[experimental] Rh (film, at 10000 nm): reflectance = 98.4 %
[experimental] Ag (film, at 400 nm): reflectance = 94 %
[experimental] Si (at 1239.8 nm): reflectance = 31.1 %
[experimental] CuS (P63/mmc, at 546 nm, covellite, along c): reflectance = 23.7 %
[experimental] Au (film, at 650 nm, freshly evaporated opaque film): reflectance = 95.5 %
[experimental] Pd (at 10000 nm): reflectance = 97 %
[experimental] Pb14Ag5Sb21S48 (P21/c, at 400 nm, fizélyite, R1, lower of two polarised reflectances): reflectance = 41.6 %
[experimental] CoAl (Pm-3m, at 400 nm, CsCl structure, polished and annealed, hemispherical collection, 298 K): reflectance = 28.7 %
[experimental] Mo (at 800 nm): reflectance = 52 %
[experimental] Rh (at 2000 nm): reflectance = 91 %
[experimental] Fe (polished ore mineral, visible light, rounded): reflectance = 65 %
[experimental] WS2 (at 589 nm, tungstenite, in the basal plane): reflectance = 50 %
[experimental] CoAsS (cobaltite, green light): reflectance = 52 %
[experimental] PdSbSe (P213, at 470 nm, milotaite, natural): reflectance = 48.6 %
[experimental] Zn (at 2000 nm, approximate): reflectance = 92 %
[experimental] Pb4FeSb6S14 (at 600 nm, jamesonite, mean over grains, unpolarised, in air): reflectance = 34.1 %
[experimental] TiN0.8C0.2 (at 650 nm): reflectance = 58 %
[experimental] KI (at 23000 nm, residual-ray band): reflectance = 5.6 %
[experimental] Ag4MnSb2S6 (P21/c, at 580 nm, samsonite, R1, lower value of anisotropic polished section): reflectance = 28.5 %
[experimental] Mn7SiO12 (I41/acd, at 640 nm, braunite, R1, lower of two polarised values): reflectance = 18.5 %
[experimental] Sb2S3 (Pnma, at 580 nm, stibnite, R2, higher of the two polarised reflectances): reflectance = 45.5 %
[experimental] Ir (film, at 220 nm, opaque film evaporated on glass at 313 K, 298 K): reflectance = 46.2 %
[experimental] RhNiAs (P4/nmm, at 650 nm, zaccariniite, Cu2Sb type, R1, natural grain): reflectance = 56.6 %
[experimental] Cu3AsS4 (at 370 nm, enargite, unpolarised, mean over many grains, natural mineral): reflectance = 27.6 %